Laboratory data

## Al2O3 (polycrystal, trigonal, polycrystal average from single-crystal data, 293 K)
Lab-measured results
bulk modulus: 251 GPa

## TiC
Lab-measured results
bulk modulus: 254 GPa

## Sc
Lab-measured results
bulk modulus: 56.9 GPa

## Ca3Al2Si3O12 (Ia-3d, grossular, 300 K)
Lab-measured results
bulk modulus: 167 GPa